Measured properties

GdCo5 (P6/mmm, CaCu5 type) | experimental | saturation moment per atom 0.233 μB